Laboratory data

| compound | thermal conductivity [W/(m K)], measured |
|---|---|
| Na0.2Ca0.8Al1.8Si2.2O8 (powder, bytownite, bulk mineral average, from water-saturated powder) | 1.6 |
| Pb (Fm-3m, fcc, 300 K) | 35 |
| Al2O3 (ceramic, dense, fine-grained, typical value, 1273 K) | 7 |
| Bi2Te3 (polycrystal, total, n-type, sample 1, 300 K) | 1.2 |